Researchers measured Al2Si4O10(OH)2 (pyrophyllite) and found that its formation enthalpy is -1347.4 kcal/mol.

When Co(OH)2 (pink) is measured, the formation enthalpy is -129 kcal/mol.

When Ca2Al2O5(H2O)8 (298 K) is measured, the formation enthalpy is -1299.2 kcal/mol.

Researchers measured NpI3 (298 K) and found that its formation enthalpy is -120 kcal/mol.

Researchers measured Na2Si2O5 (α, form stable above 951 K, 298 K) and found that its formation enthalpy is -589.22 kcal/mol.

Researchers measured MnBr2 (CdI2 type, 298 K) and found that its formation enthalpy is -92 kcal/mol.

Researchers measured LiOH and found that its formation enthalpy is -111 kcal/mol.

When Na2S2O3 is measured, the formation enthalpy is -256.3 kcal/mol.

When BeBr2 (298 K) is measured, the formation enthalpy is -84.5 kcal/mol.

Researchers measured MgB2 (298 K) and found that its formation enthalpy is -13.3 kcal/mol.

When CoBr2 (298 K) is measured, the formation enthalpy is -55 kcal/mol.

When Sm2(SO4)3 (298 K) is measured, the formation enthalpy is -931.9 kcal/mol.